Values from experiment

composition, source, Curie-Weiss temperature [K]
Sm6Mn23, lab-measured, 85